Laboratory data

Researchers measured EuS0.9985Cl0.0015 (Fm-3m, rock-salt) and found that its magnetic order is ferromagnetic.
When HoPd2Sn (Fm-3m, L2_1 (Heusler)) is measured, the magnetic order is antiferromagnetic.
Researchers measured LiHoF4 (scheelite) and found that its magnetic order is ferromagnetic.
Researchers measured Dy2Fe23B3 and found that its magnetic order is ferrimagnetic.
Researchers measured Pr1.875Ce0.125CuO4 and found that its magnetic order is antiferromagnetic.
When Tb (low temperature; antiferromagnetic at higher temperature) is measured, the magnetic order is ferromagnetic.
Researchers measured ErRh4B4 (re-entrant superconductor, below lower critical temperature) and found that its magnetic order is ferromagnetic.
Researchers measured Pd2MnIn (second kind ordering) and found that its magnetic order is antiferromagnetic.
When CrN (Fm-3m, film, rocksalt, (111) film on sapphire, initial measurements suggested ferromagnetism) is measured, the magnetic order is antiferromagnetic.
When HoCoSn is measured, the magnetic order is antiferromagnetic.
When URhSi (Pnma, powder, TiNiSi type, collinear, moments parallel to c) is measured, the magnetic order is ferromagnetic.
When Li0.5FeCr1.5O4 is measured, the magnetic order is ferrimagnetic.
Researchers measured ErY2Co11B4 (below 20 T, metamagnetic, 4.2 K) and found that its magnetic order is ferrimagnetic.
When Na0.75CoO2 (A-type) is measured, the magnetic order is antiferromagnetic.
Researchers measured CdCr2Se4 (Fd-3m, spinel) and found that its magnetic order is ferromagnetic.
Researchers measured GdPd2Si (Pnma, Fe3C type) and found that its magnetic order is antiferromagnetic.